AgCNO (cyanate, 298 K) by measurement -> formation enthalpy -21 kcal/mol
Ni2Si (listed as formation energy, 298 K) by measurement -> formation enthalpy -34 kcal/mol
Mg3Si2O5(OH)4 (298 K) by measurement -> formation enthalpy -1040 kcal/mol
Mn3O4 (tetragonal, 298 K) by measurement -> formation enthalpy -331 kcal/mol